Reported measurements

- Bi3.15Nd0.85Ti3O12 (film, at 800 nm): refractive index (lab-measured) 2.36
- GaP (at the photon energy of the band gap, 298 K): refractive index (lab-measured) 3.452
- KAlSiO4 (at 589 nm, orthorhombic, least principal value): refractive index (lab-measured) 1.528
- Na3AlF6 (at 589 nm, cryolite, middle principal value): refractive index (lab-measured) 1.34
- NaBF4 (at 589 nm, ferruccite, greatest principal value): refractive index (lab-measured) 1.3068
- Na3CeSi6O15(H2O)6 (at 589 nm, sazhinite, middle principal value): refractive index (lab-measured) 1.528
- Na2Ca2Si9Al6O30(H2O)8 (at 589 nm, mesolite, greatest principal value, 298 K): refractive index (lab-measured) 1.5075
- SiO2 (at 104384 nm, quartz, in the basal plane): refractive index (lab-measured) 2.1248